{"formula": "Sb", "source": "measured", "heat of fusion [kJ/mol]": 20.91}
{"formula": "Ni3S2 (β)", "source": "measured", "heat of fusion [kJ/mol]": 19.7}
{"formula": "Nb (bcc)", "source": "measured", "heat of fusion [kJ/mol]": 30.5}
{"formula": "B2S3", "source": "measured", "heat of fusion [kJ/mol]": 48.5}
{"formula": "Bi3Tl2", "source": "measured", "heat of fusion [kJ/mol]": 35.6}
{"formula": "BaO", "source": "measured", "heat of fusion [kJ/mol]": 58.6}
{"formula": "B2O3", "source": "measured", "heat of fusion [kJ/mol]": 23}
{"formula": "Cu", "source": "measured", "heat of fusion [kJ/mol]": 13.04}